Laboratory data

Task: give the experimental result for Zr (in the basal plane, 873 K).
Answer: linear thermal expansion coefficient 6.945 10⁻⁶/K

Q: What linear thermal expansion coefficient has been measured for InN (powder, along a, 298 K)?
A: 3.6 10⁻⁶/K.

Task: give the experimental result for InAs (298 K).
Answer: linear thermal expansion coefficient 5.3 10⁻⁶/K

Q: What linear thermal expansion coefficient has been measured for Y3Al5O12 (garnet, doped with 1 at% Nd, along [100], 273 to 523 K)?
A: 8.2 10⁻⁶/K.

Task: give the experimental result for C (graphite, in the basal plane, 1073 K).
Answer: linear thermal expansion coefficient 0.8 10⁻⁶/K

Q: What linear thermal expansion coefficient has been measured for Pb (superconducting state, 4 K)?
A: 0.079 10⁻⁶/K.

Task: give the experimental result for K0.5Na0.5NbO3 (listed for cooling from 750 °C).
Answer: linear thermal expansion coefficient 4.72 10⁻⁶/K

Task: give the experimental result for P (273 to 313 K).
Answer: linear thermal expansion coefficient 125.3 10⁻⁶/K